Table 4. Bandgap of some solids
Material	Eg (eV)
LaPt5	0
LaRu2Si2	0